KHg is a metal, with no band gap. Hg₂Ta₂O₇ is characterized by a band gap of 1.8 eV. HgSn is a metallic conductor, and has no band gap. How wide is the band gap in HgS? It's 2.0 eV.